It takes approximately 0.41 eV to lift an electron across the band gap of PbS.

Nb3Pb has a band gap of 0 eV. It is a metal.

How wide is the band gap in PbSnS2? It's 1.05 eV.

Take the band gap of PbFe2Te4 to be 0.55 eV.